Reported measurements

SiC (1773 K) by measurement -> Young's modulus 441 GPa
SiO2 (amorphous, approximate typical value) by measurement -> Young's modulus 68.9 GPa